According to lab measurements, Zn3AgInS5 (at 532 nm, in the basal plane, 298 K) has a refractive index of 2.5.
According to lab measurements, BaTiO3 (in the basal plane) has a refractive index of 2.4.
In the laboratory, KFe7(OH)7(PO4)5(H2O)8 (at 589 nm, middle principal value) shows a refractive index of 1.8.
In the laboratory, Si (at 1550 nm, silicon-on-insulator layer) shows a refractive index of 3.5.
In the laboratory, SiO2 (at 589 nm, cristobalite) shows a refractive index of 1.5.
In the laboratory, CaSO4 (at 589.6 nm, soluble anhydrite, least principal value) shows a refractive index of 1.5.
In the laboratory, NH4NO3 (at 589 nm, tetragonal, stable 84 to 125 C, along c) shows a refractive index of 1.6.
According to lab measurements, Ca4Si3O9(OH)2 (P-1, at 589 nm, foshagite, middle principal value) has a refractive index of 1.6.
According to lab measurements, Tl2Mn(SeO4)2(H2O)6 (at 589 nm, middle principal value) has a refractive index of 1.6.
In the laboratory, HgS (at 589 nm, cinnabar, in the basal plane) shows a refractive index of 2.9.
In the laboratory, TiO2 (at 488 nm, along c) shows a refractive index of 3.1.
In the laboratory, Mg(BO2)2(H2O)3 (pinnoite) shows a refractive index of 1.6.
According to lab measurements, Cs3Cu2Sr(CNS)7 (at 589 nm, tetragonal, along c) has a refractive index of 1.7.
According to lab measurements, PbSO4 (anglesite, red light, greatest principal value) has a refractive index of 1.9.
According to lab measurements, SiO2 (at 589 nm, cristobalite, single value given, slightly birefringent) has a refractive index of 1.5.
In the laboratory, BaSO4 (at 589 nm, barite, birefringent, single value) shows a refractive index of 1.6.
According to lab measurements, CaCO3(H2O)6 (at 589 nm, monoclinic, least principal value) has a refractive index of 1.5.
In the laboratory, MgO (film, at 248 nm) shows a refractive index of 1.8.
According to lab measurements, BaMn2FeO(Si2O7)(OH) (at 589 nm, orthoericssonite, natural, Sweden, least principal value) has a refractive index of 1.8.
In the laboratory, TiO2 (film, at 450 nm, substrate at 450 C) shows a refractive index of 2.8.
In the laboratory, BaB2O4 (β, in the basal plane) shows a refractive index of 1.7.
In the laboratory, KH2PO4 (typical value, along c) shows a refractive index of 1.5.
In the laboratory, Al2O3 (sapphire, Ti-doped) shows a refractive index of 1.8.
According to lab measurements, Y3Al5O12 (Ia-3d, garnet, laser-doped) has a refractive index of 1.8.